{"formula": "BaTi4O9 (ceramic, microwave, citrate route, sintered 1250 C)", "source": "measured", "static permittivity": 36}
{"formula": "Al2O3 (R-3c, ceramic, α (corundum), no impurity added, 373 K)", "source": "measured", "static permittivity": 9.4}
{"formula": "Ta2O5 (film, reactively evaporated film)", "source": "measured", "static permittivity": 16}
{"formula": "((Na0.4625Li0.0375K0.5)(Nb0.89Sb0.11)O3)0.97(CaZrO3)0.03 (ceramic, 001-textured, F001 96%, approximate)", "source": "measured", "static permittivity": 3100}